Laboratory data

## KMnF3 (doped with dilute 57Fe)
Experimental results
Néel temperature: 86 K

## YBa2Cu3O6 (for Cu)
Experimental results
Néel temperature: 450 K

## CoO (face-centered cubic)
Experimental results
Néel temperature: 291 K

## KFeF4 (crystalline)
Experimental results
Néel temperature: 141.5 K